composition & method & unit cell \\
\hline
Mg3N2 (Ia-3, Mn2O3 type) & experiment & a = 9.95 Å \\
Pd2In (Ni2Si type) & experiment & a = 8.24 Å, b = 5.61 Å, c = 4.22 Å \\